Measured properties

compound	density (experimental) [g/cm³]
Al2O3 (R-3c, sapphire, whisker)	4
CoAs3	6.8
C (graphite, natural Sri Lanka graphite, approximate)	2.2
Y2(SO4)3(H2O)8 (298 K)	2.6
Sn3(PO4)2 (amorphous, 290 K)	3.8
HgInSe2 (tetragonal, calculated from lattice parameters)	7
CaSO4 (β-anhydrite III)	2.6
Lu (at STP)	9.8